Reported measurements

According to lab measurements, Au (Fm-3m, fcc) has a cohesive energy of 3.8 eV per atom.
In the laboratory, SiS2 shows a cohesive energy of 4.2 eV per atom.
In the laboratory, LiCl shows a cohesive energy of 3.4 eV per atom.
In the laboratory, Kr (fcc, low temperature) shows a cohesive energy of 0.11 eV per atom.